Experimental results

In the laboratory, Na0.44K0.04Bi0.48Ba0.04TiO3 (ceramic, morphotropic phase boundary composition) shows a static permittivity of 810. According to lab measurements, AlN (film, effective value for high-frequency thickness-mode transducer, along c) has a static permittivity of 8.5. In the laboratory, TiO2 (P42/mnm, powder, rutile, powder average) shows a static permittivity of 114. According to lab measurements, Pb(Zn0.3033Nb0.6067Ti0.09)O3 (33 component, morphotropic phase boundary composition, 298 K) has a static permittivity of 2200. According to lab measurements, Li2SO4(H2O) (tensor component eps11, along a, 298 K) has a static permittivity of 5.6. According to lab measurements, Mg2Al4Si5O18 (ceramic, indialite/cordierite, microwave frequency, approximate, crystallized glass, mixed indialite and cordierite polymorphs) has a static permittivity of 4.7. According to lab measurements, Pb0.99Bi0.01ZrO3 (ceramic, orthorhombic perovskite, approximate value) has a static permittivity of 110. According to lab measurements, Pb0.91La0.09Zr0.65Ti0.35O3 (ceramic) has a static permittivity of 5700. In the laboratory, Na0.52K0.435Li0.045Nb0.905Sb0.045Ta0.05O3 (ceramic) shows a static permittivity of 1010. According to lab measurements, KH2AsO4 (tetragonal, point group -42m, clamped, in the basal plane) has a static permittivity of 53. In the laboratory, SiC (4H, in the basal plane, 298 K) shows a static permittivity of 9.7. In the laboratory, NiO (298 K) shows a static permittivity of 12. In the laboratory, BaTiO3 (ceramic, poled ceramic, along poling axis) shows a static permittivity of 1700. In the laboratory, SbCl3 (at 360 MHz) shows a static permittivity of 5.4. In the laboratory, MnNb2O6 (columbite, low frequency, along a, 298 K) shows a static permittivity of 17. According to lab measurements, MgNb2O6 (ceramic, microwave frequency) has a static permittivity of 21. According to lab measurements, Sm2BaCu0.99Co0.01O5 (ceramic, microwave frequency) has a static permittivity of 17. In the laboratory, SrLaAlO4 shows a static permittivity of 17. According to lab measurements, ZrO2 (tetragonal, orientation average) has a static permittivity of 34. According to lab measurements, AgBr (used in low-temperature polaron analysis) has a static permittivity of 11. In the laboratory, GaAs (F-43m, zincblende, unclamped) shows a static permittivity of 12. According to lab measurements, C (Fd-3m, diamond, natural type IIa) has a static permittivity of 5.6. According to lab measurements, PbTiO3 (ceramic, at 10 kHz, pellet sintered at 1100 C, powder from combustion, 298 K) has a static permittivity of 235. In the laboratory, Ca0.28125Sr0.01875Li0.35Sm0.35TiO3 (ceramic, microwave frequency) shows a static permittivity of 118. In the laboratory, KAlSi3O8 (orthoclase, microwave or radio frequency) shows a static permittivity of 7. In the laboratory, Bi0.7Na0.3Ti0.6Ni0.2Zr0.2O3 (film, perovskite, rhombohedral, at 100 kHz, sol-gel film, 298 K) shows a static permittivity of 388. According to lab measurements, Ba2Ti9O20 (ceramic, at 10.7 GHz, citrate route) has a static permittivity of 37. In the laboratory, Ca5(PO4)3(OH) (ceramic, hydroxyapatite, at 1 kHz, 308 K) shows a static permittivity of 17. In the laboratory, LiGaO2 (clamped, eps11, along a) shows a static permittivity of 7. In the laboratory, Pb0.2Ca0.8Fe0.5Nb0.5O3 (ceramic, perovskite, at microwave frequencies) shows a static permittivity of 53. According to lab measurements, Ca2SmNbO6 (ceramic, at 9.4 GHz) has a static permittivity of 21. In the laboratory, Zr0.5Hf0.5MgMo3O12 (Pnma, ceramic, orthorhombic, approximate, 1 kHz to 10 MHz) shows a static permittivity of 5.